Values from experiment

formula, source, pressure slope of the gap [meV/GPa]
"CdSe (P63mc, wurtzite)", lab-measured, 43
"C (Fd-3m, diamond, indirect gap, natural diamond)", lab-measured, 5
"GaAs (direct, conduction minimum at Gamma)", lab-measured, 117
"GaAs (F-43m, zincblende, 300 K)", lab-measured, 117
"Te (trigonal, light polarized parallel to c, at zero pressure, optical absorption edge, along c)", lab-measured, -180
"ZnO (P63mc, wurtzite, direct gap)", lab-measured, 25
"SmTe (Fm-3m, 4f-5d transition, optical spectra)", lab-measured, -119